Values from experiment

When Ge (double acceptor, 0/- transition, substitutional, for Zn) is measured, the defect level above the valence band is 0.03 eV.

Researchers measured Ge (triple acceptor, (-/2-) level, substitutional, for Cu) and found that its defect level above the valence band is 0.33 eV.

Researchers measured GaAs (acceptor, hole binding energy, approximate, for Mn) and found that its defect level above the valence band is 0.11 eV.

When Si (COOV, irradiation-induced, for carbon-oxygen-vacancy complex) is measured, the defect level above the valence band is 0.35 eV.

When SiC (P63mc, film, 4H, for Fe) is measured, the defect level above the valence band is 1.46 eV.

Researchers measured Si (Ni-related hole trap, for Ni) and found that its defect level above the valence band is 0.18 eV.

When Si (acceptor, optical ionisation energy, about 1e16 dopants per cm3, for Ga, 4.2 K) is measured, the defect level above the valence band is 0.071 eV.

When Ge (acceptor, second ionization level (E2), for Cr) is measured, the defect level above the valence band is 0.12 eV.

When Si (hole trap, quenched, for Pt) is measured, the defect level above the valence band is 0.22 eV.

When GaN (P63mc, acceptor, one of several Zn levels, for Zn) is measured, the defect level above the valence band is 1.42 eV.

When GaAs (acceptor, believed As site, for Sn) is measured, the defect level above the valence band is 0.171 eV.